[experimental] Ca (low-temperature limit, calorimetric, 0 K): Debye temperature = 230 K
[experimental] Ba8Ga16Ge30 (powder, diffraction): Debye temperature = 312 K
[experimental] CsF (from measurements near half the Debye temperature): Debye temperature = 245 K
[experimental] Au (Fm-3m, fcc): Debye temperature = 162 K
[experimental] H2 (solid, para-hydrogen, from specific heat at T near half the Debye temperature, calorimetric): Debye temperature = 115 K
[experimental] NiO (limit T to 0 K): Debye temperature = 595 K
[experimental] Ag (calorimetric, 35 to 873 K): Debye temperature = 215 K
[experimental] LiCl (from low-temperature T^3 heat capacity, calorimetric): Debye temperature = 422 K
[experimental] Ag (chosen to match Debye curve to measured specific heat over a wide temperature range, calorimetric): Debye temperature = 215 K
[experimental] Sn (limit T to 0 K, calorimetric): Debye temperature = 200 K
[experimental] Cd (high-T fit to heat capacity near half the Debye temperature, calorimetric): Debye temperature = 160 K
[experimental] Nd (P63/mmc, α, double c.p.h., 298 K): Debye temperature = 148 K
[experimental] Re (low-temperature limit (0 K), calorimetric): Debye temperature = 415 K
[experimental] Pb (elastic, 0 K): Debye temperature = 105 K
[experimental] Be: Debye temperature = 1030 K
[experimental] Ba8Ni3.3Si42.7 (clathrate type-I, resistivity): Debye temperature = 560 K
[experimental] GaP (cubic, 300 K): Debye temperature = 445 K
[experimental] Nb: Debye temperature = 275.15 K
[experimental] ZrZn2 (Fd-3m, cubic Laves, MgCu2 type, calorimetric): Debye temperature = 327 K
[experimental] KBr (Fm-3m, NaCl type, approximate, temperature dependent): Debye temperature = 150 K
[experimental] Nb0.118Mo0.313Ru0.398Rh0.071Pd0.100 (P63/mmc, hcp, calorimetric): Debye temperature = 348 K
[experimental] Hg (solid, Debye fit where cv is half the Dulong-Petit value, calorimetric): Debye temperature = 100 K
[experimental] Nb (at T about half the Debye temperature, calorimetric): Debye temperature = 265 K
[experimental] Lu (calorimetric): Debye temperature = 183 K